Values from experiment

formula	elastic constant C44 (experimental) [GPa]
TiC (Fm-3m, NaCl structure)	175
CdSe (hexagonal, constant electric field)	13.17